Reported measurements

compound	band gap (experimental) [eV]
C (diamond, approximate value, 298 K)	5.5
HfO2 (film, pulsed laser deposited, approximate)	5.8
PbS (direct, from K^2 against photon energy, optical absorption)	0.41
Si (amorphous, film, hydrogenated (a-Si:H), approximate typical value)	1.7